{"formula": "(NH4)2Cu(SO4)2(H2O)6 (monoclinic, red light, middle principal value)", "source": "lab-measured", "refractive index": 1.494}